Experimental results

By experiment, one obtains for Sn (heat of sublimation at melting point) a cohesive energy of 71.9 kcal/mol.
Measurements on Ca (standard enthalpy of atomisation) yield a cohesive energy of 46 kcal/mol.
Measurements on Po (α (cubic), enthalpy of atomization, 298 K) yield a cohesive energy of 34.5 kcal/mol.
By experiment, one obtains for CaS (experimental atomization energy per formula unit) a cohesive energy of 224.1 kcal/mol.
By experiment, one obtains for Nd (enthalpy of atomization at 298 K, 298 K) a cohesive energy of 77 kcal/mol.
Measurements on As (enthalpy of atomisation at 298 K, 298 K) yield a cohesive energy of 69 kcal/mol.
Measurements on Y (heat of sublimation to free atoms, 298 K) yield a cohesive energy of 103 kcal/mol.
By experiment, one obtains for Tc (enthalpy of atomisation at 298 K, 298 K) a cohesive energy of 158 kcal/mol.
Measurements on GaAs (four-coordinate structure) yield a cohesive energy of 156 kcal/mol.
Measurements on Au (298 K) yield a cohesive energy of 82 kcal/mol.
By experiment, one obtains for TiO2 (total bonding energy per mole of formula units) a cohesive energy of 456 kcal/mol.
Measurements on AlP yield a cohesive energy of 193 kcal/mol.